Reported measurements

BN (γ, rhombohedral) was studied experimentally, and its unit cell equals a = 2.5 Å, c = 10.01 Å.